- HoMo6Se8 (polycrystal): superconducting temperature (experimental) 5.5 K
- YBa2Cu3O6.92 (slightly underdoped, approximate): superconducting temperature (experimental) 91 K
- UBe13 (Fm-3c, NaZn13 type, zero resistivity): superconducting temperature (experimental) 0.85 K
- SmFeAsO0.8F0.2 (polycrystal, Ta-sheathed powder-in-tube wire): superconducting temperature (experimental) 52.5 K
- Zr0.99V0.01B2 (P6/mmm, polycrystal, AlB2 type, arc-melted, nominal composition): superconducting temperature (experimental) 6.4 K
- TlSr0.8Ba0.2LaCuO5 (P4/mmm, ceramic): superconducting temperature (experimental) 44 K
- NbB2 (conflicting reports): superconducting temperature (experimental) 5.2 K
- NbRuSi (oI36): superconducting temperature (experimental) 2.65 K
- BaBi0.2Pb0.8O3 (perovskite): superconducting temperature (experimental) 4.5 K
- Bi2Sr2CaCu2O8 (2212, zero resistance, annealed in oxygen): superconducting temperature (experimental) 81.5 K
- YBa2Cu3O7 (film, zero resistance, MOCVD at 850 C in 7.4 Torr O2): superconducting temperature (experimental) 92 K
- Tl2Ba2CaCu2O8 (film, zero resistance, c-axis oriented polycrystalline film on YSZ): superconducting temperature (experimental) 97 K
- Tl2Ba2CuO6 (orthorhombic, unspecified oxygen excess delta): superconducting temperature (experimental) 93 K
- Bi2Sr2Ca2Cu3O10 (Bi-2223, optimally doped): superconducting temperature (experimental) 110 K
- Li0.16ZrNCl (β): superconducting temperature (experimental) 14 K
- Tl2Ba2CaCu2O8 (Tl-2212, approximate, typical value): superconducting temperature (experimental) 105 K
- Nd1.85Ce0.15CuO4 (tetragonal T'-phase, maximum reported Tc): superconducting temperature (experimental) 25 K
- Ce2PdIn8 (P4/mmm, Ho2CoGa8 type, approximate): superconducting temperature (experimental) 0.7 K
- Tl1.8Ba2CuO6 (I4/mmm, tetragonal Tl-2201, oxygen content 6+delta; 880 C/3 h in 1 atm O2): superconducting temperature (experimental) 20 K
- Nd1.855Ce0.145CuO4 (film, completion of transition, (001) film on SrTiO3, optimally annealed): superconducting temperature (experimental) 10.7 K
- B12Lu: superconducting temperature (experimental) 0.48 K
- MgB2 (approximate value): superconducting temperature (experimental) 40 K
- La0.28Pt0.72: superconducting temperature (experimental) 0.54 K
- La1.76Sr0.24CuO4 (film, zero resistance, oriented thin film): superconducting temperature (experimental) 19 K
- Nb3Au0.7Pt0.3 (Pm-3n, A15, quenched from 1550 C, less ordered): superconducting temperature (experimental) 10 K
- V3Ga (maximum reported value): superconducting temperature (experimental) 16.5 K
- Zr0.7Be0.3 (amorphous, liquid quenched): superconducting temperature (experimental) 2.8 K
- YBa2Cu3O7 (oxygen-deficient perovskite, zero resistance; O7-y): superconducting temperature (experimental) 93 K
- Tl2Ba2Ca2Cu3O10 (film, Tl-2223, Ag doped, approximate, on MgO): superconducting temperature (experimental) 120 K
- NbN (film, cubic, grown on MgO (100) at 600 °C): superconducting temperature (experimental) 16.4 K
- Fe0.005NbSe2 (two-layer trigonal prismatic, approximate, transition width 0.5 K, nominal Fe content): superconducting temperature (experimental) 4 K
- NbN (stoichiometric): superconducting temperature (experimental) 17 K